Laboratory data

Experiment gives Na2B4O5(OH)4(H2O)8 (at 589 nm, borax, single listed index) a refractive index of 1.47.

Experiment gives GaN (P63mc, at 366.8 nm, wurtzite, 300 K) a refractive index of 2.67.

Experiments find that Be3Al2Si6O18 (at 589 nm, beryl, aquamarine variety, along c) has a refractive index of 1.574.

Experiment gives SiO2 (amorphous, film, at 633 nm, ion-assisted sputtering, argon-only assist beam) a refractive index of 1.469.